Laboratory data

- Sm0.7Zr0.3(Fe0.8Co0.2)11.5Ti0.5 (I4/mmm, ThMn12 type): saturation magnetisation (experimental) 1.52 T
- MgAl0.8Fe1.2O4 (saturation 4piMs of ferrite sample): saturation magnetisation (experimental) 0.0054 T
- Y1.39Eu1.02Gd0.59Fe4AlO12 (film, garnet, epitaxial film, before and after anneal, 298 K): saturation magnetisation (experimental) 0.02 T
- Co (hexagonal): saturation magnetisation (experimental) 1.759 T
- MnSi (field-induced saturation, low temperature): saturation magnetisation (experimental) 0.188 T
- Fe0.512Ni0.488 (50Fe-50Ni by weight, cube texture): saturation magnetisation (experimental) 1.55 T
- Y2.3Bi0.7Fe4.25Al0.75O12 (film): saturation magnetisation (experimental) 0.0855 T
- Ni50.7Mn26.1Ga23.1 (10M martensite): saturation magnetisation (experimental) 0.677 T
- Mg0.5Zn0.5Fe2O4 (Fd-3m, ceramic, spinel, commercial ferrite, approximate composition): saturation magnetisation (experimental) 0.26 T
- Mn0.62Zn0.38Fe2O4 (ceramic, saturation induction, sintered density 4.9 g/cm3): saturation magnetisation (experimental) 0.47 T
- Y1.52Gd0.86Yb0.62Fe4.11Ga0.89O12 (film, garnet): saturation magnetisation (experimental) 0.015 T
- BaFe12O19 (P63/mmc, magnetoplumbite type, 0 K): saturation magnetisation (experimental) 0.666 T
- Gd2LuFe4.4Al0.6O12 (film, garnet): saturation magnetisation (experimental) 0.0189 T
- Gd0.15Co0.85 (amorphous, film, evaporated film, 298 K): saturation magnetisation (experimental) 0.243 T
- Ni0.4Co0.6 (fcc): saturation magnetisation (experimental) 1.4 T
- Fe0.764Al0.236 (nominal 13% Al by weight): saturation magnetisation (experimental) 1.2 T
- Y3Fe5O12 (garnet, approximate value): saturation magnetisation (experimental) 0.18 T
- Fe73.7Si16.6Al9.7 (Sendust, nominal composition from wt%): saturation magnetisation (experimental) 1.11 T
- Co0.85Cr0.15 (P63/mmc, film, hcp, 215 nm film on Si, 298 K): saturation magnetisation (experimental) 1.09 T
- Y0.9Gd1.2Tm0.9Fe4.5Al0.1Ga0.4O12 (film, garnet, LPE film on {111} garnet substrate, 298 K): saturation magnetisation (experimental) 0.0138 T
- Y3Ga1.2Fe3.8O12 (Ia-3d, garnet): saturation magnetisation (experimental) 0.0175 T
- BaCo2Fe16O27 (P63/mmc, W-type hexaferrite): saturation magnetisation (experimental) 0.398 T
- Sr2FeMoO6 (298 K): saturation magnetisation (experimental) 0.25 T
- Fe3N (P6322, film, ε, polycrystalline, electron-beam evaporated on glass): saturation magnetisation (experimental) 1.382 T